Laboratory data

[measured] Bi2Te2.7Se0.3 (film, n-type, nanocrystalline, 10 nm grains, unannealed, 300 K): thermal conductivity = 0.61 W/(m K)
[measured] W (solid at melting point, 3650 K): thermal conductivity = 95 W/(m K)